Reported measurements

According to lab measurements, Li (enthalpy of atomization) has a cohesive energy of 159 kJ/mol.